Measured properties

By experiment, one obtains for Al2O3 (ceramic, 99.5% alumina) a linear thermal expansion coefficient of 6.4 10⁻⁶/K.

Measurements on Cu (Fm-3m, polycrystal, fcc, tough-pitch copper, 99.95% Cu, 293 to 373 K) yield a linear thermal expansion coefficient of 17 10⁻⁶/K.

By experiment, one obtains for SrCO3 (strontianite, along b, 300 K) a linear thermal expansion coefficient of 12.1 10⁻⁶/K.

Measurements on La (673 K) yield a linear thermal expansion coefficient of 7.9 10⁻⁶/K.

By experiment, one obtains for SiO2 (amorphous, fused silica, Corning 7940, 173 to 473 K) a linear thermal expansion coefficient of 0.48 10⁻⁶/K.

Measurements on Si3N4 (ceramic, sintered tool ceramic) yield a linear thermal expansion coefficient of 3.4 10⁻⁶/K.

By experiment, one obtains for KH (300 to 673 K) a linear thermal expansion coefficient of 36 10⁻⁶/K.

By experiment, one obtains for YbB12 (300 to 1300 K) a linear thermal expansion coefficient of 5.7 10⁻⁶/K.

Measurements on Ga2O3 (β, below room temperature, relative to room temperature, along [010]) yield a linear thermal expansion coefficient of 4.2 10⁻⁶/K.

Measurements on La (β, 598 to 1048 K) yield a linear thermal expansion coefficient of 9.6 10⁻⁶/K.

By experiment, one obtains for Al (approximate value, 298 K) a linear thermal expansion coefficient of 23 10⁻⁶/K.

Measurements on GeO2 (amorphous) yield a linear thermal expansion coefficient of 6 10⁻⁶/K.